CdDy2S4 and Li2BaGeS4 have energy gaps of 2.5 and 3.66 eV, respectively.

Consider Na6Si3S8O, which has an energy gap of 3.57 eV.

Cu3HoS3 is a semiconductor whose energy gap is about 1.65 eV.